compound, source, core-level binding energy [eV]
"Na (2s, for Na)", measured, 63.7
"CuS (covellite, 2p3/2, C 1s reference at 285.0 eV, for S)", measured, 162.5